Experimental results

[experimental] AgCrSe2 (powder, for Cr): ordered moment = 2.55 μB
[experimental] La2CuO4 (powder, orthorhombic, heat-treated 950 C, TN 290 K, for Cu): ordered moment = 0.43 μB
[experimental] Nb2Co4O9 (P-3c1, for Co, 4.2 K): ordered moment = 3 μB
[experimental] PrBa2Cu3O6.97 (for Cu, 25 K): ordered moment = 0.62 μB
[experimental] Cr (Im-3m, bcc, average over spin density wave, for Cr): ordered moment = 0.43 μB
[experimental] Cr5S6 (P-31c, Cr II site, for Cr, 4.2 K): ordered moment = 2.77 μB
[experimental] Fe2F5(H2O)2 (powder, Fe3+, for Fe, 30 K): ordered moment = 2.8 μB
[experimental] Cr (antiferromagnetic state, for Cr): ordered moment = 0.4 μB
[experimental] NdMnO3 (powder, orthorhombic perovskite, ferromagnetic Nd component, for Nd, along c, 2 K): ordered moment = 1.5 μB
[experimental] YBa2Cu3O6.0 (plane Cu2 site, saturation value, for Cu, in the basal plane): ordered moment = 0.6 μB
[experimental] La0.6Sr0.4FeO2.872 (powder, quenched from 1200 C, for Fe, 10 K): ordered moment = 3.26 μB
[experimental] Ce(Cu0.5Ni0.5)2Ge2 (I4/mmm, powder, ThCr2Si2 type, incommensurate modulated order, for Ce): ordered moment = 0.3 μB